Values from experiment

formula & method & diffusion prefactor D0 [cm²/s] \\
\hline
Cu2O (for Zn, 873 to 1173 K) & experiment & 1.7e-08 \\
Ti (α, N concentration range varies with temperature, for N, 1173 to 1843 K) & experiment & 0.012 \\
V (α, for D, 203 to 403 K) & experiment & 0.00031 \\
Al0.449Ni0.551 (polycrystal, for Co, 1323 to 1623 K) & experiment & 0.0072 \\
Pd0.96V0.04 (for T) & experiment & 0.0025 \\
NiO (for Cr, 1465 to 1915 K) & experiment & 0.0086 \\
Ag0.974Tl0.026 (polycrystal, for Ag, 913 to 1073 K) & experiment & 0.35 \\
Nb (for Zr, 1923 to 2523 K) & experiment & 0.85 \\
Fe (Im-3m, α, for H) & experiment & 0.0011 \\
Si (for He, 773 to 1373 K) & experiment & 0.00051 \\
Fe0.9947V0.0053 (polycrystal, γ, paramagnetic, for Fe, 1373 to 1573 K) & experiment & 1.46 \\
Pb (for Ag, 386 to 573 K) & experiment & 0.075 \\
Fe (Fm-3m, fcc, interstitial diffusion, for H) & experiment & 0.0063 \\
InSb (for Zn) & experiment & 8.7e-10 \\
Ti0.95Fe0.05 (for Fe, 1123 to 1523 K) & experiment & 0.092 \\
Ti (dilute, for Co, 1193 to 1503 K) & experiment & 0.012 \\
Fe (Im-3m, polycrystal, α, for Mo, 1023 to 1148 K) & experiment & 7800 \\
Al0.995Ag0.005 (chemical interdiffusion coefficient, for Ag, 773 to 868 K) & experiment & 0.21 \\
TiAl (P4/mmm, L1_0, for Cr) & experiment & 52 \\
Ti (polycrystal, β, first of two listed Arrhenius terms, for Ni, 1198 to 1873 K) & experiment & 0.0092 \\
Cd (for Ag, in the basal plane, 473 to 583 K) & experiment & 0.68 \\
Mg2SiO4 (Pnma, forsterite, 18O tracer, for O, 1573 to 1873 K) & experiment & 2.3e-06 \\
CsCl (for Cs, 760 to 880 K) & experiment & 0.1 \\
Ge (for In) & experiment & 0.45 \\